Values from experiment

Ga2PbGeSe6 (orthorhombic) was studied experimentally, and its band gap equals 2.2 eV.

As measured, Cu2ZnSnSe4 (film, kesterite, solar cell absorber, approximate value, EQE inflection) is found to have a band gap of 1.0 eV.

As measured, Bi0.79Sb0.21 (thermal gap, low temperature, resistance vs temperature) is found to have a band gap of 0.009 eV.

As measured, GaAs (direct, from fit of gap against temperature, 0 K) is found to have a band gap of 1.5 eV.

Be0.14Zn0.86O (film, MBE-grown) was studied experimentally, and its band gap equals 3.6 eV.

InN (linear extrapolation to zero electron concentration, absorption and luminescence) was studied experimentally, and its band gap equals 0.7 eV.

ZnS (host of activated phosphor) was studied experimentally, and its band gap equals 3.7 eV.

As measured, CuIn0.75Ga0.25Se2 (film, solar cell absorber, nominal Ga/(In+Ga), Cu-poor) is found to have a band gap of 1.1 eV.

As measured, GeSe (orthorhombic distorted rocksalt) is found to have a band gap of 1.1 eV.

GaP (cubic, indirect, 300 K) was studied experimentally, and its band gap equals 2.3 eV.

AlN (P63mc, wurtzite, direct, excitonic contribution near edge, optical absorption, 77 K) was studied experimentally, and its band gap equals 6.2 eV.

Pb3Sb8S15 (fülöppite) was studied experimentally, and its band gap equals 1.6 eV.

Bi2AlVO7 was studied experimentally, and its band gap equals 2.1 eV.

As measured, ZnTe (lightly doped, 300 K) is found to have a band gap of 2.3 eV.

As measured, ZnO (wurtzite, direct, T up to about 10 K, 10 K) is found to have a band gap of 3.4 eV.

As measured, Mg0.36Zn0.64O (P63mc, film, wurtzite) is found to have a band gap of 4.0 eV.

As measured, CdGeAs2 (I-42d, chalcopyrite) is found to have a band gap of 0.5 eV.

Mg0.19Zn0.81O (P63mc, film, wurtzite) was studied experimentally, and its band gap equals 3.6 eV.

ZnO (direct) was studied experimentally, and its band gap equals 3.4 eV.

As measured, SiC (R3m, 21R, exciton energy gap, exciton binding energy not added, 4.2 K) is found to have a band gap of 2.9 eV.

As measured, Cu2O (bulk) is found to have a band gap of 2.0 eV.

Si (300 K) was studied experimentally, and its band gap equals 1.1 eV.

Bi2S3 (film, indirect, polycrystalline anodic film, photocurrent spectroscopy) was studied experimentally, and its band gap equals 1.2 eV.

As measured, CuGaSe2 (film, absorber layer in solar cell, quantum efficiency, 298 K) is found to have a band gap of 1.6 eV.

As measured, CdGeP2 (I-42d, chalcopyrite, 298 K) is found to have a band gap of 1.8 eV.

Gd3Ga5O12 (Ia-3d, garnet, 298 K) was studied experimentally, and its band gap equals 5.7 eV.

As measured, C (monolayer, graphene, epitaxial graphene on SiC, substrate-induced gap) is found to have a band gap of 0.3 eV.

As measured, BaTaO2N is found to have a band gap of 1.9 eV.

Bi2Te3 (indirect, from absorption edge shape, optical transmission, 298 K) was studied experimentally, and its band gap equals 0.1 eV.

As measured, Mg0.25Zn0.75O (film, epitaxial film, 300 K) is found to have a band gap of 3.8 eV.

As measured, Ga0.485In0.515P (film, PL peak energy, very low ordering, grown on (111)Ga GaAs, composition from Raman, photoluminescence peak, 298 K) is found to have a band gap of 1.8 eV.

As measured, CdSiP2 (I-42d, chalcopyrite, 0 K) is found to have a band gap of 2.2 eV.